Laboratory data

As measured, Cu (800 K) is found to have a linear thermal expansion coefficient of 20 10⁻⁶/K. As measured, InN (along c) is found to have a linear thermal expansion coefficient of 3 10⁻⁶/K. Bi (in the basal plane, 100 K) was studied experimentally, and its linear thermal expansion coefficient equals 9.96 10⁻⁶/K. YLiF4 (tetragonal, Nd-doped laser crystal, along a) was studied experimentally, and its linear thermal expansion coefficient equals 14.75 10⁻⁶/K. TiB2 (along c, 1000 to 2300 K) was studied experimentally, and its linear thermal expansion coefficient equals 11.2 10⁻⁶/K. As measured, Ge (Fd-3m, diamond, 200 K) is found to have a linear thermal expansion coefficient of 5 10⁻⁶/K. CuBiSe2 (above polymorphic transition at 260 C) was studied experimentally, and its linear thermal expansion coefficient equals 25 10⁻⁶/K. Zn (polycrystal, cast, approximate value) was studied experimentally, and its linear thermal expansion coefficient equals 30 10⁻⁶/K.